formula & method & density [g/cm³] \\
\hline
WF6 (cubic) & experiment & 4 \\